Reported measurements

Sr2Bi4Ti5O18 (Aurivillius, m = 5) | experimental | unit cell a = 5.465 Å, b = 5.463 Å, c = 48.852 Å
Fe2Si (P-3m1, hexagonal) | experimental | unit cell a = 4.05 Å, c = 5.09 Å
CrB2 (P6/mmm, C32) | experimental | unit cell a = 2.972 Å
CeCo4P9Ge3 (Im-3, filled skutterudite) | experimental | unit cell a = 7.931 Å
ErMo6S8 (R-3, rhombohedral, hexagonal axes) | experimental | unit cell a = 9.09 Å, c = 11.23 Å
Nd3Co8Ni5B2 (P6/mmm, 298 K) | experimental | unit cell a = 5.058 Å, c = 10.892 Å
Zn2CuAu (Fm-3m, Cu2MnAl type) | experimental | unit cell a = 6.112 Å
(NH4)V(P2O7) | experimental | unit cell a = 7.515 Å, b = 10.038 Å, c = 8.242 Å